Reported measurements

formula	static permittivity (experimental)
ZnTiO3 (at 1 MHz)	20
In0.47Ga0.53As	14
Ca0.12Sm0.12Li0.35Nd0.35TiO3 (ceramic, at microwave frequency)	106
Fe2O3 (α, 298 K)	25
NaBr (film, evaporated film, at 100 Hz after aging in vacuum)	5.9
NaNO2 (at 0.5 MHz, along b, 298 K)	6.4
BaTi4O9 (ceramic, microwave frequencies, commercial dielectric resonator)	39
C (Fd-3m, diamond, synthetic, type I)	5.7
Al2O3 (R-3c, sapphire, at 1 MHz, in the basal plane, 298 K)	9.4
Al2O3 (ceramic, at 2460 MHz, 99.5% alumina, density 3.82 g/cm3, 1703 K)	11
NiWO4 (at 5-500 kHz, along b, 298 K)	14
BaZr0.2Ti0.8O3 (film, perovskite, zero field, polycrystalline film on Pt/Ti/SiO2/Si)	641